Fe4N (film, 91 nm epitaxial film on MgO(100), 298 K) by measurement -> saturation magnetisation 1.685 T
CoMnO3 (ilmenite, 298 K) by measurement -> saturation magnetisation 0.161 T
Tb (0 K) by measurement -> saturation magnetisation 3.13 T
Fe (electromagnetic soft iron) by measurement -> saturation magnetisation 2.12 T
MnSi (P213, film, B20, epitaxial films 11.6-26.7 nm thick on Si(111), approximate, 5 K) by measurement -> saturation magnetisation 0.205 T
Co (low temperature, T to 0 K) by measurement -> saturation magnetisation 1.817 T
Fe65Co35 (298 K) by measurement -> saturation magnetisation 2.45 T
MnFe2O4 (Fd-3m, spinel) by measurement -> saturation magnetisation 0.49 T
PbFe12O19 (film, M-type hexaferrite, oriented film on MgO (111), alternating target laser ablation) by measurement -> saturation magnetisation 0.18 T
Ni0.8Fe0.2 (film, 30 nm sputtered film on glass, Ta cap) by measurement -> saturation magnetisation 1.01 T
FePt (P4/mmm, L1_0, 298 K) by measurement -> saturation magnetisation 1.445 T
Fe0.23Ni0.77 (composition converted from 78 wt% Ni) by measurement -> saturation magnetisation 1.05 T
NiFe2O4 (bulk value) by measurement -> saturation magnetisation 0.339 T
CoFe2O4 (Fd-3m, spinel, 300 K) by measurement -> saturation magnetisation 0.53 T